Experimental results

Experiment gives Hg0.7Pb0.3Ba2Ca2Cu3O8 (film, zero resistance) a superconducting temperature of 113 K. Experiments find that Nb0.36Ti0.64 (cubic) has a superconducting temperature of 9.3 K. Experiments find that YBa2Cu3O6.8 has a superconducting temperature of 82 K. Experiments find that Hg3Mg5 (P63/mcm, Mn5Si3 type) has a superconducting temperature of 0.48 K. Experiment gives Pd (irradiated with He+ ions) a superconducting temperature of 3.3 K. Experiment gives UBe13 a superconducting temperature of 0.845 K. Experiment gives TaN (cubic) a superconducting temperature of 6.5 K. Experiment gives PbMo6S8 (Chevrel) a superconducting temperature of 15 K. Experiment gives Tl2Ba2CaCu2O8 (Tl-2212, zero resistance) a superconducting temperature of 106 K. Experiment gives NdMo6Se8 (R-3, Chevrel phase, rhombohedral) a superconducting temperature of 8 K. Experiments find that Ba0.6K0.4BiO3 (approximate value) has a superconducting temperature of 30 K. Experiment gives HgBa2CuO4.105 a superconducting temperature of 90.9 K.